Values from experiment

[measured] Al0.31Ga0.69N (film, barrier layer on GaN): unit cell = c = 5.121 Å
[measured] Ag7GeSe5I (cubic, 100 K): unit cell = a = 10.968 Å